| formula | refractive index, measured |
|---|---|
| ZnSe (at 9000 nm) | 2.4122 |
| CaSO4(H2O)0.5 (at 589 nm, α-hemihydrate (bassanite), middle principal value) | 1.5595 |
| ZnS (at 400 nm, hexagonal, in the basal plane) | 2.56 |
| Cu (at 1550 nm, 298 K) | 0.282 |
| Al2O3 (R-3c, at 6200 nm, corundum, absorbing region, 1773 K) | 1.56 |
| Ca5(SiO4)2(CO3) (P21/c, at 589 nm, spurrite, least principal value) | 1.638 |
| BN | 2.1 |
| YF3 (film, at 550 nm, wavelength approximate) | 1.55 |
| S (at 467 nm, α, orthorhombic, greatest principal value) | 2.338 |
| LaF3 (film, at 2000 nm) | 1.57 |
| Na2HAsO4(H2O)7 (at 589 nm, monoclinic, least principal value) | 1.462 |
| (NH4)2Ca5(SO4)6(H2O)1 (at 589 nm, greatest principal value) | 1.595 |
| PbSbO2Cl (Cmcm, at 671 nm, nadorite, Li light, Harstig mine sample, greatest principal value) | 2.36 |
| LiLuF4 (I41/a, at 632.8 nm, scheelite, along c, 300 K) | 1.494 |
| Mg5.11Fe1.89Si8O22F2 (at 589 nm, cummingtonite, monoclinic, greatest principal value) | 1.623 |
| Fe(UO2)2(PO4)2(H2O)8 (P21/m, at 589 nm, bassetite, synthetic, approximate, least principal value) | 1.561 |
| NH4Al(SO4)2(H2O)12 (at 589.3 nm, 298 K) | 1.4594 |
| Na2TiF6 (at 589 nm, along c) | 1.412 |
| Mg0.032Fe1.968SiO4 (Pnma, at 589 nm, olivine, least principal value) | 1.824 |
| Cu(UO2)2(PO4)2(H2O)12 (I4/mmm, at 589 nm, torbernite, water content 8-12 H2O, in the basal plane) | 1.592 |
| Al2Si4O10(OH)2 (at 589 nm, pyrophyllite, greatest principal value, 298 K) | 1.6 |
| ZrO2 (cubic) | 2.17 |
| CaAl2(PO4)2(OH)2(H2O) (at 589 nm, gatumbaite, least principal value) | 1.61 |
| SrSO4 (at 589 nm, celestine, greatest principal value, 293 K) | 1.6309 |
| ZrSiO4 (I41/amd, at 589 nm, zircon, mean refractive index) | 1.952 |
| ZnCO3 (R-3c, at 589 nm, smithsonite, along c) | 1.625 |
| LiH2PO3 (at 530 nm, least principal value) | 1.57 |
| NaCl (real part, at the TO phonon frequency of 3E13 rad/s) | 7 |
| Ni (film, at 650 nm) | 2 |
| KCr(SO4)2(H2O)12 (at 589 nm, alum, relative to air, 279 to 290 K) | 1.4814 |
| Si (low-frequency limit, 298 K) | 3.42 |
| SrSiO3 (at 589 nm, hexagonal Sr3Si3O9, along c) | 1.637 |